Q: What cohesive energy has been measured for Pt (atomisation enthalpy at 298 K, 298 K)?
A: 565.7 kJ/mol.

Task: give the experimental result for Ni (enthalpy of atomisation at 25 C, 298 K).
Answer: cohesive energy 430 kJ/mol

Task: give the experimental result for Os (enthalpy of atomization at 298 K, 298 K).
Answer: cohesive energy 787 kJ/mol

Q: What cohesive energy has been measured for Ta (atomisation enthalpy)?
A: 782 kJ/mol.

Task: give the experimental result for Ca (sublimation enthalpy at 298 K, 298 K).
Answer: cohesive energy 176.2 kJ/mol

Q: What cohesive energy has been measured for Cr (atomisation enthalpy)?
A: 397 kJ/mol.

Q: What cohesive energy has been measured for Na2CO3 (298 K)?
A: 2809.5 kJ/mol.

Task: give the experimental result for Ar (solid).
Answer: cohesive energy 7.5 kJ/mol

Q: What cohesive energy has been measured for Cu (atomisation enthalpy)?
A: 338 kJ/mol.

Task: give the experimental result for Fe (bulk heat of sublimation).
Answer: cohesive energy 415.5 kJ/mol

Task: give the experimental result for Nb (standard enthalpy of atomization).
Answer: cohesive energy 726 kJ/mol

Task: give the experimental result for Ni (enthalpy of atomization at 298 K, 298 K).
Answer: cohesive energy 431 kJ/mol

Q: What cohesive energy has been measured for Pb (standard enthalpy of atomization at 298 K, 298 K)?
A: 195.8 kJ/mol.

Q: What cohesive energy has been measured for K (enthalpy of atomization at 25 C, 298 K)?
A: 90 kJ/mol.

Task: give the experimental result for Na (standard enthalpy of atomisation).
Answer: cohesive energy 107.8 kJ/mol

Task: give the experimental result for Mg (enthalpy of atomisation at 298.15 K, 298 K).
Answer: cohesive energy 143.68 kJ/mol

Q: What cohesive energy has been measured for Co (sublimation enthalpy at 298 K, 298 K)?
A: 424.7 kJ/mol.

Task: give the experimental result for Mg (standard sublimation enthalpy).
Answer: cohesive energy 147.7 kJ/mol